Values from experiment

| compound | bond length [Å], experimental |
|---|---|
| MgSiO3 (perovskite, shortest of eight Mg-O distances, for Mg-O) | 2.014 |
| TcOF4 (high-temperature form, cyclic trimers, terminal F, for Tc-F) | 1.81 |
| Al0.015V0.985O2 (M2 (monoclinic), average, V(1) site, for V-O) | 1.945 |
| PCl5 (CsCl type, PCl4+ PCl6-, in PCl6- anion, axial, for P-Cl) | 2.08 |
| K2MnCl6 (Fm-3m, powder, K2PtCl6 type, for Mn-Cl) | 2.276 |
| Ca3V2Si3O12 (Ia-3d, goldmanite (garnet), octahedral site, for V-O) | 1.988 |
| PdAs2 (Pa-3, pyrite type, for Pd-As, 298 K) | 2.498 |
| FeZrF6 (trigonal, average Zr-F, six-coordinate Zr, for Zr-F) | 1.995 |
| Cu3WO6 (three short bonds of distorted octahedron, for W-O) | 1.79 |
| Kr (Fm-3m, fcc, low temperature, for Kr-Kr) | 4 |
| Al9Mn3Si (P63/mmc, β (hP26), for Mn-Al) | 2.42 |
| Ni (amorphous, film, first peak of RDF(r), for Ni-Ni, 4.2 K) | 2.5 |
| CaTiO3 (Pnma, GdFeO3-type perovskite, mean over the BO6 octahedron, for Ti-O) | 1.949 |
| Er2FeC4 (orthorhombic, for Fe-Fe) | 2.5 |
| Cu(N3)2 (Pnma, mean within first azide group, N(1) centre, for N-N) | 1.17 |
| SrCu1.75P2 (I4/mmm, ThCr2Si2 type, for Cu-P) | 2.43 |
| ScCl3 (for Sc-Cl) | 2.52 |
| ErBa2Cu3O6.99 (Pmmm, orthorhombic, Er-O(3), for Er-O) | 2.398 |
| MnP4 (triclinic 6-layer (6L), metal-metal pair distance, one of two kinds, for Mn-Mn) | 2.923 |
| Zn3(PO4)2(H2O)4 (hopeite, for P-O) | 1.537 |
| W (Pm-3n, beta-W (A15), for W-W) | 2.52 |
| Fe (δ, bcc, high-temperature phase, above 1403 C, for Fe-Fe) | 2.54 |
| NdBa2Cu3O6.85 (Pmmm, orthorhombic, Ba-O(5), O site mostly vacant, for Ba-O) | 2.921 |
| MnTe (P63/mmc, α, NiAs type, for Mn-Te, 298 K) | 2.923 |
| K2MnCl4(H2O)2 (I4/mmm, tetragonal, for K-Cl) | 3.332 |
| Fe (Fm-3m, γ, fcc, phase stable above 1183 K, for Fe-Fe) | 2.58 |
| NaO3 (for O-O) | 1.353 |
| Y3Fe5O12 (Ia-3d, garnet, octahedral a-site Fe, for Fe-O) | 2 |
| TlI (yellow orthorhombic, for Tl-I) | 3.36 |
| TlCl (Pm-3m, CsCl structure, for Tl-Cl) | 3.32 |
| Zn4S(BO2)6 (powder, boralite (sodalite type), for Zn-O) | 2.006 |
| CdO (not the zincblende form, for Cd-O) | 2.35 |